Laboratory data

[experimental] AgSbSe2 (Fm-3m, halite, 298 K): unit cell = a = 5.79 Å
[experimental] (La0.7Sr0.3)0.9Co0.7Mn0.3O3 (powder, rhombohedral perovskite, hexagonal axes, oxygen content 3-delta): unit cell = a = 5.44 Å, c = 13.3 Å
[experimental] Ba7.98Ga15.82Sn30.18 (I-43m, type-VIII clathrate, n-type, Sn flux, 300 K): unit cell = a = 11.6 Å
[experimental] Mn2Ta (P63/mmc, MgZn2 type (C14)): unit cell = a = 4.85 Å, c = 7.91 Å
[experimental] Tb (hexagonal): unit cell = a = 3.6 Å, c = 5.69 Å
[experimental] Tb4(SiS4)3 (monoclinic): unit cell = a = 9.84 Å, b = 10.96 Å, c = 16.39 Å
[experimental] YPO4 (I41/amd, xenotime, zircon type): unit cell = a = 6.88 Å, c = 5.98 Å
[experimental] RhSb2: unit cell = a = 6.57 Å
[experimental] (ZrO2)0.85(Y2O3)0.15 (cubic fluorite): unit cell = a = 5.16 Å
[experimental] CaNi0.33Nb0.67O3 (perovskite, cubic or pseudocubic cell): unit cell = a = 3.89 Å
[experimental] LuFeZnO4 (R-3m, (1,1)-type): unit cell = a = 3.42 Å
[experimental] CdI2 (hexagonal): unit cell = a = 4.25 Å, c = 6.85 Å
[experimental] W (powder, bcc, ball milled 20 h with Co): unit cell = a = 3.17 Å
[experimental] C (Fd-3m, diamond, natural diamond): unit cell = a = 3.57 Å
[experimental] NbC0.91 (Fm-3m, δ, B1 (rock-salt)): unit cell = a = 4.47 Å
[experimental] Na2Ti2Si2O9 (lorenzenite): unit cell = a = 14.49 Å, b = 8.7 Å, c = 5.23 Å
[experimental] CaCO3: unit cell = a = 5 Å, c = 16.92 Å
[experimental] (NH4)2AgBi(NO2)6 (J2_1 or related): unit cell = a = 11.12 Å
[experimental] NH4NO3 (P-421m, G0_9 tetragonal, stable 84.2 to 125.2 C): unit cell = a = 5.74 Å
[experimental] LaO(NO3) (P4/nmm, powder, tetragonal, PbFCl-related): unit cell = a = 4.13 Å, c = 9.24 Å
[experimental] U (P42/mnm, β, tetragonal, 993 K): unit cell = a = 10.76 Å, c = 5.66 Å
[experimental] Cs2IrBr6 (Fm-3m, K2PtCl6 type): unit cell = a = 10.53 Å
[experimental] Ba3MgTa2O9 (ceramic, perovskite): unit cell = a = 5.77 Å, c = 7.09 Å
[experimental] Cs (Im-3m, bcc): unit cell = a = 6.06 Å